Experimental results

Cu2O (self-diffusion, for Cu, 1173 to 1323 K) by measurement -> activation energy of diffusion 100 kJ/mol
Cu (chemical diffusion at 0 at.% Al, for Al, 985 to 1270 K) by measurement -> activation energy of diffusion 185 kJ/mol
Mo0.08U0.92 (γ, chemical interdiffusion, for Mo) by measurement -> activation energy of diffusion 230 kJ/mol
Y2O3 (polycrystal, for O, 1273 to 1773 K) by measurement -> activation energy of diffusion 245 kJ/mol
U (polycrystal, γ, for Cr, 1070 to 1311 K) by measurement -> activation energy of diffusion 102 kJ/mol
U (β, for U, 953 to 1033 K) by measurement -> activation energy of diffusion 175 kJ/mol
Sb (for Sb, along c, 773 to 903 K) by measurement -> activation energy of diffusion 201 kJ/mol
Cu (dilute, for Ni) by measurement -> activation energy of diffusion 225 kJ/mol
Fe (Im-3m, α, bcc, ferromagnetic range, for V) by measurement -> activation energy of diffusion 259 kJ/mol
La (for Au, 980 to 1070 K) by measurement -> activation energy of diffusion 76 kJ/mol
Cu (for Cd, 983 to 1309 K) by measurement -> activation energy of diffusion 194 kJ/mol
Sb (for Sb, in the basal plane, 773 to 903 K) by measurement -> activation energy of diffusion 150 kJ/mol
Th (alpha, for Th, 998 to 1140 K) by measurement -> activation energy of diffusion 300 kJ/mol
Fe (Fm-3m, polycrystal, γ, for Ni, 1409 to 1673 K) by measurement -> activation energy of diffusion 314 kJ/mol
Cu (approximate literature value, volume self-diffusion, for Cu) by measurement -> activation energy of diffusion 200 kJ/mol
Al2O3 (for Fe, 1173 to 1373 K) by measurement -> activation energy of diffusion 113 kJ/mol
Ni (polycrystal, for Hf, 1023 to 1423 K) by measurement -> activation energy of diffusion 251 kJ/mol
Fe (Im-3m, α, for C) by measurement -> activation energy of diffusion 76 kJ/mol
Zr (α, N composition range varies with temperature, for N, 923 to 1123 K) by measurement -> activation energy of diffusion 226 kJ/mol
Fe (fcc, for C) by measurement -> activation energy of diffusion 144 kJ/mol
CaCO3 (calcite, for Sr) by measurement -> activation energy of diffusion 132 kJ/mol
Ta (bcc, for Ta) by measurement -> activation energy of diffusion 413 kJ/mol
Fe (γ, for N) by measurement -> activation energy of diffusion 151 kJ/mol
Cr0.215Fe0.452Ni0.333 (polycrystal, for Cr, 1298 to 1548 K) by measurement -> activation energy of diffusion 283 kJ/mol